According to lab measurements, CdS (hexagonal, in the basal plane) has a static permittivity of 9.4.